Values from experiment

Fe2NiGa (Fm-3m, L2_1) by measurement -> unit cell a = 5.78 Å